Laboratory data

According to lab measurements, Ni13P3Sn8 (powder, T4, triclinic Ni13P3Sn8 type) has a unit cell of c = 13.19 Å.
According to lab measurements, ZnGaMnO4 (tetragonal spinel, pseudocubic spinel cell, 298 K) has a unit cell of a = 8.23 Å, c = 8.64 Å.
In the laboratory, KFe3(OH)6(SO4)2 (R-3m, jarosite) shows a unit cell of a = 7.32 Å, c = 17.22 Å.
According to lab measurements, As2Te3 (mC20) has a unit cell of a = 14.34 Å, b = 4.01 Å, c = 9.87 Å.
According to lab measurements, Pb4Lu6(SiO4)6(OH)2 (P63/m, apatite) has a unit cell of a = 9.64 Å, c = 6.75 Å.
According to lab measurements, NbS3 (type I, triclinic, subcell; true cell has doubled b) has a unit cell of b = 3.37 Å.
According to lab measurements, LiFe0.5Mn0.5O2 (LiFeO2 type) has a unit cell of a = 4.18 Å.
According to lab measurements, KSnOPO4 has a unit cell of b = 6.54 Å.
In the laboratory, MnSc2Se4 (Fd-3m, spinel) shows a unit cell of a = 11.11 Å.
In the laboratory, NiS2 (cubic, ambient conditions) shows a unit cell of a = 5.68 Å.
According to lab measurements, B (tetragonal III) has a unit cell of a = 10.12 Å, c = 14.14 Å.
According to lab measurements, Mn72.9Ge24.3N2.8 (hexagonal) has a unit cell of a = 5.6 Å, c = 4.52 Å.
In the laboratory, YbBa2Cu3O7 (orthorhombic 1-2-3) shows a unit cell of a = 3.8 Å, b = 3.87 Å, c = 11.65 Å.
In the laboratory, PON (powder, cristobalite type, quenched after nonhydrostatic compression to 65 GPa) shows a unit cell of a = 4.66 Å, c = 7.03 Å.
According to lab measurements, LiCaAlF6 (P-31c) has a unit cell of a = 5 Å, c = 9.65 Å.
According to lab measurements, Rh2Si (PbCl2 type) has a unit cell of a = 5.41 Å, b = 7.38 Å, c = 3.93 Å.
In the laboratory, Cu(IO3)(OH) (salesite) shows a unit cell of a = 10.79 Å, b = 6.71 Å, c = 4.78 Å.
In the laboratory, Mn11Si19 shows a unit cell of c = 48.2 Å.
In the laboratory, CoMnSb (F-43m, MgAgAs type) shows a unit cell of a = 5.9 Å.
In the laboratory, Na4FeO3 shows a unit cell of a = 10.97 Å, b = 5.82 Å, c = 8.22 Å.
According to lab measurements, Th3Pu(PO4)4P2O7 (powder) has a unit cell of a = 12.78 Å, b = 10.37 Å, c = 7.03 Å.
In the laboratory, SnSe (orthorhombic) shows a unit cell of a = 4.46 Å, b = 11.57 Å, c = 4.19 Å.
According to lab measurements, TiCo2 (TiCo2(h), hexagonal) has a unit cell of c = 15.4 Å.
According to lab measurements, BeF2 (hexagonal C8 type) has a unit cell of a = 4.72 Å, c = 5.18 Å.